- FeCr2O4 (298 K): heat capacity (experimental) 133.8 J/(mol K)
- P (red, 298.15 K): heat capacity (experimental) 21.21 J/(mol K)
- SeO2: heat capacity (experimental) 58 J/(mol K)
- CuGaS2 (tetragonal): heat capacity (experimental) 89.2 J/(mol K)
- Zr (P63/mmc, hcp, 293 K): heat capacity (experimental) 25.5 J/(mol K)
- Zn (commercially pure, approximate): heat capacity (experimental) 25.2 J/(mol K)
- Na3As (298.15 K): heat capacity (experimental) 97.769 J/(mol K)
- Na2Ti3O7 (P21/m, monoclinic, 298.15 K): heat capacity (experimental) 229.5 J/(mol K)